Measured properties

composition	Curie-Weiss temperature (measured) [K]
Eu0.99Gd0.01Se (3.1e+18 carriers per cm³)	20
Cr2S5 (fitted over 100-390 K)	-428
Fe1.5Cr(CN)6(H2O)7.5	27
CoCr0.4Ga0.6 (quenched)	445
CeS (Fm-3m, NaCl type)	-20
DyAl2 (Fd-3m, polycrystal, MgCu2 type, arc-melted)	77
Li7MnN4 (weak ferromagnetic interactions below 8 K)	10.3
GdN (Fm-3m, NaCl type)	69
GdAg	-57
Co2SnO4 (Fd-3m, spinel, Curie-Weiss fit over 190-1200 K)	-180.7
La0.9Ca0.1MnO3 (Curie-Weiss fit at 1610 Oe)	163
PrNi2Si2	-6
MnTe (hexagonal layered magnetic-ion lattice)	-690
TbB6	-35
Fe1.2In1.87Se4 (R-3m, ZnIn2S4-type three-packet polytype)	-205
HoMn2O5 (Curie-Weiss fit above 20 K, along b)	1.7
CaCrF5 (powder)	-28
HoRh4B4 (tetragonal, high-temperature Curie-Weiss fit)	6.5
YbNiSb	-13
Er2(SO4)3 (Curie-Weiss fit 293-673 K)	-10.8
TmAgSe2 (polycrystal, ErAgSe2 type, Curie-Weiss fit 40-300 K)	-15
TmPd2Sn (Fm-3m, L2_1 (Heusler))	0
Mn0.33NbS2 (P6322)	93
CeAl2	-33
PrOs4Sb12 (Im-3, filled skutterudite, Curie-Weiss fit above 50 K)	-16
CdFe2O4 (spinel)	-53
UO2	-180
DyMnGa (Fd-3m, MgCu2 type)	18
MnS (fcc Mn sublattice)	-528
HoCoO3 (powder, fit 350-650 K, 350 to 650 K)	-45
Li0.667Cr0.667Ni0.667O2 (R-3m, α-NaFeO2 type)	-180
Sc2MnRu2Rh3B2 (approximate)	-300